PbS (Fm-3m, NaCl type) by measurement -> hole mobility 400 cm²/(V s)
ZnSnAs2 (I-42d, chalcopyrite, 298 K) by measurement -> hole mobility 300 cm²/(V s)
GaAs (maximum mobility) by measurement -> hole mobility 400 cm²/(V s)
Pb0.975K0.025Te0.70Se0.25S0.05 (7.7e+19 carriers per cm³, Hall, 298 K) by measurement -> hole mobility 166.44 cm²/(V s)
C (diamond) by measurement -> hole mobility 2100 cm²/(V s)
C (film, diamond, boron-doped, 6.4e16 cm-3 doping density, Hall, 290 K) by measurement -> hole mobility 1620 cm²/(V s)
SiC (R3m, 15R, 300 K) by measurement -> hole mobility 60 cm²/(V s)
GaAs (lightly doped, 300 K) by measurement -> hole mobility 330 cm²/(V s)
PbS (purest material, drift, 300 K) by measurement -> hole mobility 1000 cm²/(V s)
GaSb (highest measured) by measurement -> hole mobility 1420 cm²/(V s)
BP (300 K) by measurement -> hole mobility 70 cm²/(V s)
I2 (along b, 293 K) by measurement -> hole mobility 0.66 cm²/(V s)
CuInSe2 (1e+18 carriers per cm³, p-type, annealed under S or Se overpressure) by measurement -> hole mobility 10 cm²/(V s)
MoS2 (film, 3.1e+20 carriers per cm³, p-type, Nb-doped, CVD-grown, 298 K) by measurement -> hole mobility 8.5 cm²/(V s)
CdS (high-purity, 300 K) by measurement -> hole mobility 15 cm²/(V s)
Hg0.74Cd0.26Te (film, 2.7e+16 carriers per cm³, p-type, arsenic-doped MOCVD epitaxial layer, Hall, 77 K) by measurement -> hole mobility 351 cm²/(V s)